Values from experiment

[measured] NdBa2Cu3O6.78 (Nd sublattice, 2-D order): magnetic order = antiferromagnetic
[measured] (Cr0.975Mn0.025)2GeC (weak itinerant ferromagnet): magnetic order = ferromagnetic